The band gap in LaRhO3 amounts to around 1.6 eV.

The band gap in Gd2O3 amounts to 5.3 eV.